Laboratory data

| compound | superconducting temperature [K], measured |
|---|---|
| K2Mo15S19 (R-3c) | 3.32 |
| YBa2Cu3O7 (123, transition midpoint) | 91 |
| Nb3Ir (Pm-3n, A15) | 3.2 |
| Bi2Sr1.5Ca1.5Cu2O8.22 (orthorhombic) | 67 |
| CMo0.83Ti0.17 (Fm-3m, B1) | 10.2 |
| Ba6.63Si46 (Pm-3n, type I clathrate) | 6 |
| TbMo6Se8 (hR15) | 5.7 |
| La1.8Sr0.2CuO4 (overdoped) | 34 |
| NbC (Fm-3m, rock salt (B1)) | 10 |
| Bi2Sr2Ca2Cu3O10 (orthorhombic) | 110 |
| Nb0.85W0.15 | 5.8 |
| NbN0.11C0.87 (Fm-3m, B1 (NaCl), onset; analysed composition, O:Nb 0.008) | 12.8 |
| BTa2 (I4/mcm, C16 (Al2Cu type)) | 3.12 |
| TlBaSrCaCu2O7 (ceramic, 1212 type, single Tl-O layer, tetragonal, oxygen content not determined, nominal O7) | 102 |
| Tl2Ba2Ca2Cu3O10 (Tl-2223, maximum for the series) | 125 |
| PbMo6S8 (approximate value) | 15 |
| Lu1.2Mo6S8 (approximate value) | 2 |
| Mo6Na2S8 (hR15) | 8.6 |
| Cu3.2Mo6S8 (low-temperature modification) | 6.4 |
| Tl2Ba2Ca2Cu3O10 | 130 |
| YBa2Cu3O7 (onset; nominal O7) | 85 |
| Ti3Ir (Pm-3n, A15) | 4.6 |
| GeTe (1.5e+21 carriers per cm³, p-type, Ge-deficient) | 0.3 |
| V0.5Ta0.5 (approximate, solid solution, minimum of Tc-composition curve) | 2.5 |
| Zn (hcp) | 0.875 |
| SnMo5S6 | 11.3 |
| YBa2Cu3O7 (film, oxygen 7-δ, near optimal doping, on CeO2/YSZ) | 88 |
| RhBi4 (half of normal resistance lost) | 2.2 |
| YBa2Cu3O7 | 88.7 |
| SrTiO3 (La-doped n-type, partly 18O-substituted, highest value) | 0.6 |
| La0.99Ce0.01 | 4.5 |
| Sr0.6K0.4Fe2As2 (polycrystal, Nb-sheathed powder-in-tube wire) | 35.3 |